| compound | linear thermal expansion coefficient [10⁻⁶/K], experimental |
|---|---|
| Al2O3 (R-3c, ruby, doped with 1.6e19 cm-3 Cr3+, 300 K) | 5.8 |
| La2Se3 (I-43d, Th3P4-defect structure) | 11.5 |
| Fe (Im-3m, alpha (bcc), 99.9+% purity, 293 to 373 K) | 12.3 |
| Ni (polycrystal, annealed, commercial grade A) | 11.9 |
| Yb (300 K) | 25.2 |
| Al2TiO5 (ceramic, microcracked ceramic, bulk density 3.10 g/cm3) | 0.7 |
| U2O(PO4)2 (β, mean linear, axis average) | -1.5 |
| Pd (annealed, 296 K) | 11.8 |